Laboratory data

formula, source, monoclinic angle β [°]
CuDy3.33Pb1.5Se7 (monoclinic), measured, 104.59
Nd2NiO4 (monoclinic), measured, 92.4
Na2Tl4P6O18(H2O)2, measured, 101.43
As2Te3 (monoclinic), measured, 95.1
AgMo5P8O33, measured, 90.42
CdDy4S7 (Y5S7 type), measured, 105.65
"Ag4SnGe2S7 (monoclinic, 153 K)", measured, 91.213
K3P3O9 (P21/n setting), measured, 102.18
PuF4 (monoclinic), measured, 126
"RhBi2 (β, metastable phase)", measured, 92.5
"La0.925Eu0.05Bi0.025(BO2)3 (powder, α, monoclinic)", measured, 93.555
Ca0.25Fe0.75SiO3 (clinopyroxene), measured, 106.55